Values from experiment

Experiment gives Sm(NO3)3(H2O)6 (at 589 nm) a refractive index of 1.55.
Experiments find that NH4H2PO4 (at 300 nm, tetragonal, in the basal plane) has a refractive index of 1.5668.
Experiment gives B2O3 (amorphous, at 546.1 nm, 293 K) a refractive index of 1.465.
Experiment gives CuSO4 (at 589 nm, hydrocyanite, orthorhombic, single value listed) a refractive index of 1.733.
Experiment gives K2TaF7 (at 589 nm, middle principal value) a refractive index of 1.417.
Experiment gives KBr (at 632 nm) a refractive index of 1.56.
Experiments find that KBrO3 (at 589 nm, rhombohedral, in the basal plane) has a refractive index of 1.68.
Experiments find that Cs2Pt(NO2)4Cl2 (isomer with Cl trans to Cl, least principal value) has a refractive index of 1.702.
Experiment gives (NH4)2H2P2O7 (at 589 nm, α, orthorhombic, least principal value) a refractive index of 1.495.
Experiment gives AgGaSe2 (I-42d, at 725 nm, in the basal plane) a refractive index of 2.8452.
Experiments find that SrSO4 (at 589 nm, celestine, middle principal value, 376 K) has a refractive index of 1.6221.
Experiment gives Ba2NaNb5O15 (point group mm2, along b) a refractive index of 2.321.
Experiments find that Zr0.88Y0.24O2.12 (at 650 nm, ZrO2 with 12 mol% Y2O3, 298 K) has a refractive index of 2.15.
Experiments find that LiTaO3 (at 850 nm, along c, 293 K) has a refractive index of 2.1529.
Experiments find that Na0.33Al1.67Mg0.33Si4O10(OH)2(H2O)4 (at 589 nm, montmorillonite, approximate, least principal value) has a refractive index of 1.488.
Experiments find that Ca2SiO4 (at 589 nm, γ, middle principal value) has a refractive index of 1.645.
Experiments find that GaAs (at 1900 nm, 300 K) has a refractive index of 3.347.
Experiment gives Na6K2Fe7(SO4)12O2(H2O)18 (at 589 nm, metavoltine) a refractive index of 1.5925.
Experiment gives BaTiO3 (at 633 nm, cubic, paraelectric phase, above Tc of 120 C) a refractive index of 2.42.
Experiment gives ZnSe (F-43m, zincblende) a refractive index of 2.66.
Experiment gives NaCl (Fm-3m, at 190 nm, rock salt, relative to air, 293 K) a refractive index of 1.8534.
Experiments find that K3Li2Nb5O15 (at 625 nm, along c, 298 K) has a refractive index of 2.1645.
Experiments find that MgCl2(H2O)6 (at 589 nm, bischofite, least principal value) has a refractive index of 1.494.
Experiments find that Ca5Si6O17(H2O)5 (at 589 nm, tobermorite, middle principal value) has a refractive index of 1.571.